Reported measurements

Q: What refractive index has been measured for Ba2MgCl6 (at 589 nm, greatest principal value)?
A: 1.726.

Task: give the experimental result for CdSe (at 3390 nm, hexagonal, in the basal plane).
Answer: refractive index 2.452

Q: What refractive index has been measured for Ba5(PO4)3F (at 589 nm, hexagonal, in the basal plane)?
A: 1.669.

Task: give the experimental result for SiO2 (amorphous, at 1000 nm).
Answer: refractive index 1.5